KNa3Mg4Si12O30 (P6/mcc, eifelite, natural crystal, partly Mg-substituted) | experimental | unit cell c = 14.223 Å
SiC (P63mc, 6H) | experimental | unit cell c = 15 Å
Fe35Cr13Ni3Ti7 (I-43m, polycrystal, α-Mn type, as-cast arc-melted alloy) | experimental | unit cell a = 8.905 Å
CaZnSiO4(H2O) (clinohedrite) | experimental | unit cell a = 5.131 Å, b = 15.928 Å, c = 5.422 Å
SbI3 (β) | experimental | unit cell a = 7.281 Å, b = 10.902 Å, c = 8.946 Å
Co2Si (C37) | experimental | unit cell a = 7.109 Å, b = 4.918 Å, c = 3.738 Å
Mg4Zn7 (B-centred monoclinic, unique axis c setting, gamma 102.5 deg, precipitate in Mg-8Zn-1.5MM alloy) | experimental | unit cell a = 25.96 Å, b = 14.28 Å
Cr1.76Fe0.24Al (298 K) | experimental | unit cell a = 2.977 Å, c = 8.68 Å
Cu (291 K) | experimental | unit cell a = 3.615 Å
SiO2 (melanophlogite, clathrate type) | experimental | unit cell a = 13.402 Å
RbReO4 (I41/a, scheelite type) | experimental | unit cell a = 5.805 Å, c = 13.17 Å
TiPd (B19) | experimental | unit cell a = 4.57 Å, b = 2.82 Å, c = 4.9 Å
CaMnO3 (orthorhombic perovskite type) | experimental | unit cell b = 7.449 Å
CuCl | experimental | unit cell a = 5.4 Å
Ba(Co0.5Re0.5)O3 (Fm-3m, (NH4)3FeF6 type ordered perovskite) | experimental | unit cell a = 8.086 Å
DyVO3 (orthorhombic) | experimental | unit cell a = 5.302 Å, b = 5.602 Å, c = 7.601 Å